Reported measurements

Experiment gives BN (hexagonal, approximate value) a breakdown field of 7 MV/cm. Experiments find that Si (Fd-3m, diamond) has a breakdown field of 0.25 MV/cm. Experiment gives BN (cubic) a breakdown field of 6 MV/cm. Experiment gives Al2O3 (film, dc, anodized film 300 A thick, 298 K) a breakdown field of 7 MV/cm. Experiment gives NaF (288 K) a breakdown field of 2.4 MV/cm. Experiment gives GaAs (at 2940 nm, laser-induced, optical field) a breakdown field of 0.1 MV/cm. Experiment gives NaCl (doped with 0.001 mole fraction MnCl2, mean, 70 us impulses, 473 K) a breakdown field of 1.51 MV/cm. Experiment gives Mg2Al4Si5O18 (ceramic, cordierite) a breakdown field of 0.14 MV/cm. Experiments find that C (Fd-3m, film, diamond, p-type, Pt Schottky diode) has a breakdown field of 3.1 MV/cm. Experiments find that Al2O3 (ceramic, 96% purity) has a breakdown field of 0.15 MV/cm. Experiments find that Al2O3 (ceramic, 99.5% purity, DC) has a breakdown field of 0.315 MV/cm. Experiment gives KBr (d.c., 298 K) a breakdown field of 0.69 MV/cm. Experiment gives KNO3 (film, typical approximate value, varies with thickness and electrodes) a breakdown field of 1 MV/cm. Experiments find that SiO2 (amorphous, fused silica, bulk dielectric strength) has a breakdown field of 0.1 MV/cm. Experiment gives Si3N4 (amorphous, film, vapour-phase deposited) a breakdown field of 10 MV/cm. Experiment gives AlN (ceramic, 300 K) a breakdown field of 0.1 MV/cm. Experiment gives Ba0.3Sr0.7Zr0.18Ti0.82O3 (film, without dead-layer) a breakdown field of 5.4 MV/cm. Experiment gives SiO2 (amorphous, fused silica, 293 K) a breakdown field of 0.4 MV/cm. Experiment gives Gd2O3 (film, sol-gel spin-coated film, 100 nm, processed at 500 C, approximate value) a breakdown field of 3.5 MV/cm. Experiments find that SiO2 (amorphous, fused quartz) has a breakdown field of 5 MV/cm. Experiment gives Si3N4 (ceramic, commercial substrate grade) a breakdown field of 0.1 MV/cm. Experiments find that BN (hexagonal) has a breakdown field of 7 MV/cm. Experiments find that NaF (static (DC) field) has a breakdown field of 2.4 MV/cm. Experiments find that Si3N4 (film, RF sputtered film) has a breakdown field of 1 MV/cm.